Laboratory data

formula, source, Curie temperature [K]
TmNi4B (upper of two transitions), experimental, 4.6